Ba0.08La0.05Yb0.04Co4Sb12 (skutterudite, n-type) | experimental | thermal conductivity 2.7 W/(m K)
Au (298 K) | experimental | thermal conductivity 288 W/(m K)
Re (1000 K) | experimental | thermal conductivity 44.6 W/(m K)
Al2O3 (873 K) | experimental | thermal conductivity 9.3 W/(m K)
C (polycrystal, graphite, corrected to zero porosity, 1473 K) | experimental | thermal conductivity 54.84 W/(m K)
Cu (polycrystal, 99.92% Cu, 0.04% O) | experimental | thermal conductivity 391 W/(m K)
NaCl (Fm-3m, NaCl structure, 298 K) | experimental | thermal conductivity 6.02 W/(m K)
BeO (ceramic, 1273 K) | experimental | thermal conductivity 19 W/(m K)
PbS | experimental | thermal conductivity 2.9 W/(m K)
Ag (approximate rounded value, 1200 K) | experimental | thermal conductivity 380 W/(m K)
Si (1687 K) | experimental | thermal conductivity 22 W/(m K)
Pt (1073 K) | experimental | thermal conductivity 85.7 W/(m K)
Sm2Zr2O7 (ceramic, pyrochlore, above 400 C) | experimental | thermal conductivity 1.6 W/(m K)
Si3N4 (ceramic, alpha/beta phase ratio 40/60, field-assisted sintered) | experimental | thermal conductivity 14.9 W/(m K)
Cu0.58Ni0.42 (373 K) | experimental | thermal conductivity 26.8 W/(m K)
MgAl2O4 (spinel, 299.6 K) | experimental | thermal conductivity 25.1 W/(m K)
Ti (300 K) | experimental | thermal conductivity 18.4 W/(m K)
ZrSiO4 (I41/amd, zircon, natural mineral, along a, 422 K) | experimental | thermal conductivity 4.24 W/(m K)
C (amorphous, 600 K) | experimental | thermal conductivity 2.19 W/(m K)
Bi (solid metal) | experimental | thermal conductivity 7.04 W/(m K)
C (amorphous, 273 K) | experimental | thermal conductivity 1.5 W/(m K)
Ag (highest-purity specimen, 1000 K) | experimental | thermal conductivity 374 W/(m K)
Ta (173 K) | experimental | thermal conductivity 58 W/(m K)
Cd (291 K) | experimental | thermal conductivity 92.72 W/(m K)